Experimental results

Re (P63/mmc, hcp, heat of sublimation) | experimental | cohesive energy 187 kcal/mol
V | experimental | cohesive energy 122.4 kcal/mol
SrI2 | experimental | cohesive energy 224.2 kcal/mol
Sm (rhombohedral, heat of sublimation) | experimental | cohesive energy 49.9 kcal/mol
Re (enthalpy of atomization at 300 K, 300 K) | experimental | cohesive energy 186 kcal/mol
C (graphite, heat of sublimation) | experimental | cohesive energy 172 kcal/mol
Re (heat of atomization at 25 C, 298 K) | experimental | cohesive energy 187 kcal/mol
Rb (heat of atomization at 25 C, 298 K) | experimental | cohesive energy 19.5 kcal/mol
Ga (enthalpy of atomisation at 298 K, 298 K) | experimental | cohesive energy 69 kcal/mol
Nb (bcc, heat of sublimation) | experimental | cohesive energy 175 kcal/mol
Mo (heat of sublimation to atoms at 25 C, 298 K) | experimental | cohesive energy 157.5 kcal/mol
As (enthalpy of atomisation at 298 K, not 0 K, 298.15 K) | experimental | cohesive energy 69 kcal/mol